formula	cohesive energy (experimental) [kcal/mol]
K2S (experimental atomization energy per formula unit)	199.9